Experimental results

Task: give the experimental result for MnSi (P213, B20, bulk, helimagnetic ground state).
Answer: Curie temperature 29.5 K

Q: What Curie temperature has been measured for Gd2Fe17 (R-3m, Th2Zn17 type)?
A: 476 K.